Measured properties

[experimental] Ca2MgSi2O7 (åkermanite, printed as specific gravity): density = 2.94 g/cm³
[experimental] ScIr3Si7 (R-3c, from lattice constants): density = 8.403 g/cm³
[experimental] K2Si2O5 (amorphous): density = 2.468 g/cm³
[experimental] RbTiOAsO4: density = 4.05 g/cm³
[experimental] KBaBP2O8 (tetragonal, calculated from X-ray cell): density = 3.378 g/cm³
[experimental] Ca(OH)2 (printed as relative density): density = 2.24 g/cm³
[experimental] HgO (Pnma, montroydite (orthorhombic), 277 K): density = 11.1 g/cm³
[experimental] Sn (solid at melting point, 505.08 K): density = 7.19 g/cm³
[experimental] Ca15(CO3)5.5(SiO3)8.5SO4(H2O)15 (birunite): density = 2.36 g/cm³
[experimental] ReBr4: density = 5.47 g/cm³
[experimental] Co(IO3)2 (291 K): density = 5.008 g/cm³
[experimental] ThC (fcc): density = 10.65 g/cm³
[experimental] TaS2 (powder, trigonal): density = 7.1 g/cm³
[experimental] NaHSi2O5(H2O) (Fdd2, grumantite, from X-ray cell): density = 2.264 g/cm³
[experimental] HNaBeSi3O8 (epididymite (orthorhombic), natural mineral): density = 2.548 g/cm³
[experimental] SbBr3 (298 K): density = 4.3 g/cm³